C (powder, graphite, graphitized thermal carbon black, for benzene, 373 K) by measurement -> heat of adsorption 9.8 kcal/mol
W (independent of coverage, for H2, 90 K) by measurement -> heat of adsorption 35 kcal/mol
Mo (film, initial heat, for CO2, 298 K) by measurement -> heat of adsorption 107 kcal/mol
Ni (film, initial heat, evaporated film, for C2H2) by measurement -> heat of adsorption 67 kcal/mol